As measured, Nb is found to have a heat capacity of 24.99 J/(mol K).

As measured, ZnS is found to have a heat capacity of 48.8 J/(mol K).

PbO (P4/nmm, litharge, tetragonal, B10 type, 298 K) was studied experimentally, and its heat capacity equals 45.81 J/(mol K).

As measured, Cu (293 K) is found to have a heat capacity of 24.27 J/(mol K).

As measured, Ag (298 K) is found to have a heat capacity of 24 J/(mol K).

As measured, SiC (F-43m, polycrystal, β, CVD) is found to have a heat capacity of 25.6 J/(mol K).

As measured, Sr0.73Ba0.27Nb2O6 is found to have a heat capacity of 150 J/(mol K).

(H3PO4)2(H2O) (298 K) was studied experimentally, and its heat capacity equals 252 J/(mol K).

Ni (fcc, 273 to 373 K) was studied experimentally, and its heat capacity equals 26.4 J/(mol K).

As measured, BaI2 (298 K) is found to have a heat capacity of 77 J/(mol K).

Ca2Al2SiO7 (P-421m, gehlenite, 296.23 K) was studied experimentally, and its heat capacity equals 204.6 J/(mol K).

As measured, Ca3(PO4)2 (β, 298.15 K) is found to have a heat capacity of 227.8 J/(mol K).

Re was studied experimentally, and its heat capacity equals 24.2 J/(mol K).

As measured, Fe2O3 (R-3c, corundum structure, 300 K) is found to have a heat capacity of 105.6 J/(mol K).

As measured, CuO (298 K) is found to have a heat capacity of 42.33 J/(mol K).

SnO2 (P42/mnm, cassiterite, 289 to 320 K) was studied experimentally, and its heat capacity equals 56.4 J/(mol K).

As measured, Li (293 K) is found to have a heat capacity of 22.94 J/(mol K).

Ni (Regnault 1840s value) was studied experimentally, and its heat capacity equals 26.68 J/(mol K).

SrWO4 (I41/a, tetragonal, 298 K) was studied experimentally, and its heat capacity equals 125.5 J/(mol K).

NaNO3 (298 K) was studied experimentally, and its heat capacity equals 92.9 J/(mol K).

As measured, CaSO4(H2O)2 (gypsum, 295.1 K) is found to have a heat capacity of 183.4 J/(mol K).

UO2 (298 K) was studied experimentally, and its heat capacity equals 63.76 J/(mol K).

As measured, La (column labelled Cv in source, 298 K) is found to have a heat capacity of 27.1 J/(mol K).

As measured, PbS (galena, 289.4 K) is found to have a heat capacity of 49.16 J/(mol K).